Reported measurements

## Cu (300 K)
Lab-measured results
Seebeck coefficient: 1.83 μV/K

## NbC0.759
Lab-measured results
Seebeck coefficient: -2.1 μV/K

## NbC0.710
Lab-measured results
Seebeck coefficient: -1.9 μV/K

## Cu55Ni45 (constantan, approximate value, 298 K)
Lab-measured results
Seebeck coefficient: -38 μV/K

## Ag (573 K)
Lab-measured results
Seebeck coefficient: 3 μV/K

## Rb
Lab-measured results
Seebeck coefficient: -8.26 μV/K

## La2C3 (293 K)
Lab-measured results
Seebeck coefficient: -1.9 μV/K

## Zn (300 K)
Lab-measured results
Seebeck coefficient: 2.4 μV/K